composition & method & quadrupole splitting [mm/s] \\
\hline
Fe2I2(NO)4 (for Fe, 80 K) & experiment & 1.68 \\
Gd2(SO4)3 (for Gd, 4.2 K) & experiment & 1.83 \\
XeFeF9 (for Fe, 298 K) & experiment & 0.531 \\
(Fe0.5V0.5)2O3 (for Fe, 300 K) & experiment & 0.22 \\
Fe3(PO4)2(H2O)8 (low temperature, for Fe) & experiment & 3 \\
Fe1.05Te (Fe1 sites nearest to excess Fe2 (Fe1/1), four-doublet fit, for Fe, 298 K) & experiment & 0.492 \\
FeOOH (akaganeite (β), doublet with isomer shift 0.39 mm/s, for Fe, 295 K) & experiment & 0.95 \\
H3Fe(CN)6 (for Fe, 80 K) & experiment & 1.61 \\
FePO4(H2O)4 (for Fe, 163 K) & experiment & 0.657 \\
FeN0.105 (austenite (fcc), Fe with 1 N in first shell, m in second; ordered-structure fit, for Fe) & experiment & 0.37 \\
FeI2 (for Fe, 78 K) & experiment & 0.802 \\
BaSnCl4 (for Sn) & experiment & 0.7 \\